{"formula": "ZnO (film, 7.5e+19 carriers per cm³, B-doped, textured, LPCVD)", "source": "lab-measured", "electron mobility [cm²/(V s)]": 28}
{"formula": "AlSb (F-43m, 1e+17 carriers per cm³, zincblende, 77 K)", "source": "lab-measured", "electron mobility [cm²/(V s)]": 800}
{"formula": "Cd0.18Hg0.82Te (film, 6.7e+16 carriers per cm³, n-type, grown by MBE, 300 K)", "source": "lab-measured", "electron mobility [cm²/(V s)]": 2800}
{"formula": "GaAs (ionized impurity concentration 2e17 cm-3, 400 K)", "source": "lab-measured", "electron mobility [cm²/(V s)]": 3400}
{"formula": "C (Fd-3m, diamond, type I, field to 500 V/cm, drift, 120 K)", "source": "lab-measured", "electron mobility [cm²/(V s)]": 8000}
{"formula": "CdTe (highest value, zone-refined, 20 K)", "source": "lab-measured", "electron mobility [cm²/(V s)]": 140000}
{"formula": "GaN (n-type, electron concentration below 1e17 cm-3, 298 K)", "source": "lab-measured", "electron mobility [cm²/(V s)]": 900}
{"formula": "GaAs (film, single-crystal epitaxial film, n = 1e15 to 1e16 cm-3, 300 K)", "source": "lab-measured", "electron mobility [cm²/(V s)]": 7000}
{"formula": "In2O3 (film, 2.4e+17 carriers per cm³, body-centred cubic, Zn-doped, 6 at.% Zn/In in solution, Hall)", "source": "lab-measured", "electron mobility [cm²/(V s)]": 6.1}
{"formula": "InP (1e+18 carriers per cm³, n-type, Sn-doped, 297 K)", "source": "lab-measured", "electron mobility [cm²/(V s)]": 1860}
{"formula": "Si (intrinsic, low-doping limit, 298 K)", "source": "lab-measured", "electron mobility [cm²/(V s)]": 1330}
{"formula": "GaN (donor density 1e16 cm-3)", "source": "lab-measured", "electron mobility [cm²/(V s)]": 900}
{"formula": "Hg5In2Te8 (zincblende with superlattice, 298 K)", "source": "lab-measured", "electron mobility [cm²/(V s)]": 2000}
{"formula": "Pb0.98Cd0.02Se (7.6e+19 carriers per cm³, face-centred cubic, n-type, 1% Sb-doped, Hall, 298 K)", "source": "lab-measured", "electron mobility [cm²/(V s)]": 137}
{"formula": "ZnO (film, 2.3e+18 carriers per cm³, n-type, epitaxial on sapphire, deposited at 550 C, in the basal plane, Hall, 300 K)", "source": "lab-measured", "electron mobility [cm²/(V s)]": 13}
{"formula": "PbS (Fm-3m, halite, high purity, 300 K)", "source": "lab-measured", "electron mobility [cm²/(V s)]": 575}
{"formula": "AlSb (relatively pure samples, Hall, 300 K)", "source": "lab-measured", "electron mobility [cm²/(V s)]": 200}
{"formula": "Ga0.47In0.53As (film, 1.1e+16 carriers per cm³, undoped n-type epitaxial layer on InP, nearly lattice matched, Hall, 77 K)", "source": "lab-measured", "electron mobility [cm²/(V s)]": 21000}
{"formula": "Pb0.99Gd0.01Te (nominal 1 at% Gd, degenerate n-type, Hall, 4.2 K)", "source": "lab-measured", "electron mobility [cm²/(V s)]": 4000000}
{"formula": "Si (pure, lattice-scattering limited, 300 K)", "source": "lab-measured", "electron mobility [cm²/(V s)]": 1350}
{"formula": "GaN (film, heavily n-type, 1e19-1e20 cm-3, approximate value, Hall)", "source": "lab-measured", "electron mobility [cm²/(V s)]": 30}
{"formula": "Eu0.95Gd0.05Se (3.9e+19 carriers per cm³, Hall, 298 K)", "source": "lab-measured", "electron mobility [cm²/(V s)]": 12}
{"formula": "HgS (α, along c)", "source": "lab-measured", "electron mobility [cm²/(V s)]": 30}
{"formula": "GaAs (1e+14 carriers per cm³, typical, bulk n-type, low compensation, carriers is donor density, Hall, 77 K)", "source": "lab-measured", "electron mobility [cm²/(V s)]": 150000}